Reported measurements

Experiment gives DySb (Fm-3m, NaCl type) a Néel temperature of 9.5 K. Experiments find that DyMnO3 (hexagonal, Mn ordering) has a Néel temperature of 68 K. Experiments find that CaMn7O12 (R-3, polycrystal, rhombohedral, upper of two magnetic transitions) has a Néel temperature of 90 K. Experiments find that La2CuO4 (approximate value, undoped) has a Néel temperature of 325 K.